Ni (per N atom relative to free atom, averaged, densest face, for N) by measurement -> heat of adsorption 138 kcal/mol
Pd (Fm-3m, (111) face, fcc, for CO) by measurement -> heat of adsorption 34 kcal/mol
Ni (film, initial value, falls with coverage, for O2, 298 K) by measurement -> heat of adsorption 115 kcal/mol
Fe (initial heat, low coverage, for H2) by measurement -> heat of adsorption 32 kcal/mol
Mn2O3 (chemisorption, low coverage, surface pre-oxidized in oxygen, for O2, 298 K) by measurement -> heat of adsorption 24 kcal/mol
Pd (film, initial heat, evaporated metal film where possible, for H2) by measurement -> heat of adsorption 27 kcal/mol
W (low coverage, heat of evaporation of adatoms, for Cs) by measurement -> heat of adsorption 65 kcal/mol
Ni ((111) face, initial heat, for NH3) by measurement -> heat of adsorption 20 kcal/mol